Reported measurements

| formula | Poisson's ratio, lab-measured |
|---|---|
| ZnS (sphalerite, isotropic mean value for mineral) | 0.35 |
| NaF (Fm-3m, polycrystal, NaCl structure, Voigt-Reuss-Hill average of single-crystal constants, 298 K) | 0.24 |
| Fe (Im-3m, ferrite (α, bcc)) | 0.28 |
| SiO2 (ceramic, density 2.63 g/cm3) | 0.08 |
| Ge (298 K) | 0.21 |
| Al2O3 (R-3c, ceramic, alpha, cold-pressed, zero porosity, 298 K) | 0.26 |
| Hf (annealed) | 0.33 |
| C (Fd-3m, diamond, aggregate average) | 0.07 |
| MgAl2O4 (ceramic, spinel, density 3.510 g/cm3) | 0.29 |
| Si3N4 (film) | 0.23 |
| BeO (P63mc, wurtzite, Hill average from single-crystal constants, 298 K) | 0.24 |
| Al6Si2O13 (ceramic, mullite) | 0.25 |